| formula | bond length [Å], measured |
|---|---|
| Cu60Zr40 (amorphous, longer of two subshells, for Cu-Cu) | 3 |
| (NH4)2SO4 (Pna21, ferroelectric, N(2)-H(7), low temperature, for N-H) | 1 |
| Rb2Cr2O7 (P21/c, P2_1/n form, average, non-bridging, for Cr-O) | 1.6 |
| ((NH3)4Ru(NH2)2Ru(NH3)4)Cl4(H2O)4 (mean metal-ammonia distance, for Ru-N) | 2.1 |
| Cs2B18O28 (P4122, powder, γ, mean, four-coordinated B, for B-O, 473.2 K) | 1.4 |
| LaMnO3 (powder, short bonds of Jahn-Teller distorted octahedron, for Mn-O) | 1.9 |
| Ba1.14Mo8O16 (Mo1-O8 edge, regular cluster, for Mo-O) | 2 |
| ZnS (P63mc, wurtzite, average over the four bonds, for Zn-S) | 2.3 |